Values from experiment

Experiment gives MgSO4 (dissociates above 850 C) a melting point of 1140 °C.
Experiment gives USi (Pnma, B27 type, incongruent) a melting point of 1580 °C.
Experiments find that AuCl3 (under 2 atm Cl2) has a melting point of 288 °C.
Experiment gives Rb3Sc2Br9 (congruent) a melting point of 640 °C.
Experiments find that TiC (cubic face-centered) has a melting point of 3150 °C.
Experiments find that Y4Si3O12 has a melting point of 1950 °C.
Experiment gives ZrC (cubic) a melting point of 3440 °C.
Experiments find that LaRu2 (cubic Laves phase) has a melting point of 1430 °C.
Experiments find that Mg3Au has a melting point of 818 °C.
Experiment gives NO (solid) a melting point of -161 °C.
Experiment gives Ca4Al2Fe2O10 a melting point of 1420 °C.
Experiments find that CdSm2S4 (I-43d, Th3P4 type) has a melting point of 1590 °C.
Experiment gives Fe a melting point of 1540 °C.
Experiment gives P4S7 a melting point of 307 °C.
Experiment gives RbZr2F9 a melting point of 575 °C.
Experiment gives NiF2 a melting point of 1450 °C.
Experiment gives ScCl3 a melting point of 960 °C.
Experiment gives CsI (cubic) a melting point of 632 °C.
Experiments find that K2Mg2(SO4)3 (langbeinite) has a melting point of 927 °C.
Experiment gives CsHfF5 (α) a melting point of 530 °C.
Experiments find that Ag3Te2 (incongruent) has a melting point of 465 °C.
Experiments find that Cr5B3 (tetragonal) has a melting point of 2000 °C.
Experiment gives ZrB2 a melting point of 3250 °C.
Experiments find that Ga3Cl7 (incongruent) has a melting point of 84 °C.